FeVO3 (at 11 kG, weak net moment, 4.2 K) by measurement -> saturation moment per atom 0.03 μB
Fe3P (I-4, Ni3P type) by measurement -> saturation moment per atom 1.38 μB
NdIr2 (Fd-3m, MgCu2 type, 0 K) by measurement -> saturation moment per atom 0.533 μB
PtMnSn (F-43m, C1b) by measurement -> saturation moment per atom 1.14 μB
Zn0.96Co0.04O (P63mc, film, wurtzite, as-grown epitaxial film with oxygen vacancies, approximate, ferromagnetism lost on oxygen annealing) by measurement -> saturation moment per atom 0.0088 μB
Tb (α′, ferromagnetic moment near 0 K, easy axis, along b, 0 K) by measurement -> saturation moment per atom 9.34 μB
AlDyNi (P-62m, polycrystal, Fe2P type, 4 K) by measurement -> saturation moment per atom 2 μB
HoTiFe11 (4.2 K) by measurement -> saturation moment per atom 0.715 μB
CuFe2O4 (tetragonal spinel, slow cooled, 0 K) by measurement -> saturation moment per atom 0.186 μB
Gd (ground state, quoted as spin moment) by measurement -> saturation moment per atom 7.63 μB
GdCo4Cu (4.2 K) by measurement -> saturation moment per atom 0.0767 μB
Li(Fe0.8Al0.2)5O8 (spinel, 0 K) by measurement -> saturation moment per atom 0.0886 μB
YFe0.8Mn1.2 (extrapolated to 0 K from 80 K) by measurement -> saturation moment per atom 0.13 μB
Fe2.625Cr0.375Al0.5Si0.5 (powder, total moment from refined site moments, 10 K) by measurement -> saturation moment per atom 0.875 μB
Tm (P63/mmc, hcp, net moment of ferrimagnetic antiphase structure, along c, 4.2 K) by measurement -> saturation moment per atom 1 μB
BiMnO3 (perovskite) by measurement -> saturation moment per atom 0.64 μB
Ti2FeRuRh4B2 (P4/mbm, at 7 T, 5 K) by measurement -> saturation moment per atom 0.31 μB
Y3Fe62B14 (amorphous, printed per Fe, 4 K) by measurement -> saturation moment per atom 1.61 μB
Fe67Si33 (disordered alloy, per Fe atom, 5 K) by measurement -> saturation moment per atom 0.804 μB
Fe0.657Mn0.094Al0.249 (Fm-3m, DO3, ordered alloy) by measurement -> saturation moment per atom 0.56 μB
Mn2.85Ga1.15 (I4/mmm, D0_22, resultant of sublattice moments) by measurement -> saturation moment per atom 0.1 μB
Mn0.965Co1.035Ge (Pnma, polycrystal, TiNiSi type, at 7 T, 5 K) by measurement -> saturation moment per atom 1.22 μB